Au (4f5/2, for Au) | experimental | core-level binding energy 88 eV
SrTiO3 (perovskite, O 1s, lattice oxygen, O2-treated at 1073 K, for O, 298 K) | experimental | core-level binding energy 529.2 eV
Si ((100) face, 2p3/2, for Si) | experimental | core-level binding energy 99.69 eV
LaTi0.5Cu0.5O3 (perovskite, Ti 2p3/2, spent catalyst after H2 reduction and CO hydrogenation, for Ti) | experimental | core-level binding energy 457.2 eV
FeSO4 (S 2p, referenced to C 1s = 285.0 eV, for S) | experimental | core-level binding energy 169.3 eV
Rb (4s, for Rb) | experimental | core-level binding energy 30.5 eV
Ti (2p3/2, for Ti) | experimental | core-level binding energy 453.3 eV
Ti2O3 (Ti 2p3/2, for Ti) | experimental | core-level binding energy 457.1 eV
ZrO2 (1s, referenced to adventitious C 1s at 284.9 eV, for O) | experimental | core-level binding energy 529.9 eV
Al(OH)3 (film, 2p, minor component of passive film on Ti-6Al-4V, for Al) | experimental | core-level binding energy 75.1 eV
La0.7Ca0.3MnO3 (2p3/2, Mn3+ component, for Mn) | experimental | core-level binding energy 640.8 eV
Si3N4 (Si 2p, for Si) | experimental | core-level binding energy 101.8 eV
Ti3SiC2 (for Si) | experimental | core-level binding energy 99.5 eV
Sr (3d5/2, for Sr) | experimental | core-level binding energy 133.7 eV
Zn (3s, for Zn) | experimental | core-level binding energy 139.9 eV
PbTe (4f5/2, for Pb) | experimental | core-level binding energy 142.2 eV
Fe (2s, for Fe) | experimental | core-level binding energy 844.6 eV
CuSbS2 (chalcostibite, 2p3/2, second S site doublet (S2), thermally treated sample, after surface cleaning, for S) | experimental | core-level binding energy 161.64 eV
TiO2 (amorphous, film, O 1s, C 1s set at 285.0 eV, for O) | experimental | core-level binding energy 530.1 eV
NaF (2s, for Na) | experimental | core-level binding energy 65.7 eV
HfO2 (film, 1s, lattice oxygen (O-Hf) component, for O) | experimental | core-level binding energy 530.27 eV
SrO (film, 1s, for O) | experimental | core-level binding energy 528.2 eV
YBa2Cu3O7 (1s, O in Cu-O chains, fitted component, for O) | experimental | core-level binding energy 529.2 eV
Ag (3d3/2, for Ag) | experimental | core-level binding energy 375.8 eV
Dy (3d3/2, for Dy) | experimental | core-level binding energy 1333 eV
Au (4f7/2, reference value for energy scale, for Au) | experimental | core-level binding energy 83.96 eV
Ce (4p3/2, for Ce) | experimental | core-level binding energy 206.5 eV
In (4d, for In) | experimental | core-level binding energy 16 eV
Ni30Au70 (2p1/2, for Ni) | experimental | core-level binding energy 869.5 eV
RbF (3d5/2, for Rb) | experimental | core-level binding energy 111.1 eV
LaMnO3.15 (powder, perovskite, 3d5/2, C 1s at 284.8 eV, for La, 298 K) | experimental | core-level binding energy 834.7 eV
TeO3 (3d5/2, for Te) | experimental | core-level binding energy 577.3 eV